By experiment, one obtains for Ca2NaZrSi2O8F (hjortdahlite, triclinic) a unit cell of a = 10.91 Å, b = 10.29 Å, c = 7.32 Å.